Values from experiment

[experimental] CuSO4(H2O): standard entropy = 146 J/(mol K)
[experimental] CuS (P63/mmc, covellite, 298 K): standard entropy = 66.5 J/(mol K)
[experimental] ZnTe (F-43m, zincblende, 298 K): standard entropy = 79 J/(mol K)
[experimental] CaSO4 (298.15 K): standard entropy = 106.9 J/(mol K)